Experimental results

Fe38Ni38B24 (amorphous, as-quenched melt-spun ribbon, 298 K) by measurement -> saturation magnetisation 0.98 T
SrFe12O19 (M-type hexaferrite, 298 K) by measurement -> saturation magnetisation 0.465 T
Co (P63/mmc, film, hcp, 1.0-2.0 nm sputtered film on oxidised GaAs(100)) by measurement -> saturation magnetisation 1.768 T
Ni (Fm-3m, fcc, 0 K) by measurement -> saturation magnetisation 0.66 T
Fe0.65Co0.35 (approximate composition) by measurement -> saturation magnetisation 2.45 T
MnBi (hexagonal, 298 K) by measurement -> saturation magnetisation 0.73 T
Y3Fe3.8Ga1.2O12 (film, garnet, epitaxial film, CVD, 298 K) by measurement -> saturation magnetisation 0.0175 T
Ba3Cu2Fe24O41 (Z-type, 298 K) by measurement -> saturation magnetisation 0.31 T
(MnO)57(Fe2O3)43 (nominal oxide composition, 300 K) by measurement -> saturation magnetisation 0.245 T
Ni0.60Fe0.10Co0.30 (298 K) by measurement -> saturation magnetisation 1.29 T
NiFe2O4 (298 K) by measurement -> saturation magnetisation 0.32 T
BaFe12O19 (P63/mmc, film, magnetoplumbite, approximate, PLD film on MgO/AlN/6H-SiC) by measurement -> saturation magnetisation 0.42 T
CoFe2O4 (0 K) by measurement -> saturation magnetisation 0.6 T
FeCoNiAl0.2Si0.2 (as-cast, arc-melted) by measurement -> saturation magnetisation 1.15 T
Fe3O4 (Fd-3m, inverse spinel) by measurement -> saturation magnetisation 0.666 T
Fe2O3 (maghemite (γ), 298 K) by measurement -> saturation magnetisation 0.53 T